formula	unit cell (measured)
NiTi (Pm-3m, CsCl type)	a = 3.02 Å
Ba(Ce0.5Nb0.5)O3 (perovskite)	a = 4.293 Å
BeO (hexagonal)	a = 2.699 Å, c = 4.401 Å
NaCN (Fm-3m, B1)	a = 5.88 Å
Se (monoclinic)	a = 9.05 Å
EuFeO3 (orthorhombic)	b = 5.606 Å
Bi12TiO20 (I23)	a = 10.188 Å
NH4NO3 (IV)	b = 5.439 Å